Laboratory data

Ni2(CO3)(OH)2 (nullaginite, calculated from X-ray cell) | lab-measured | density 4.1 g/cm³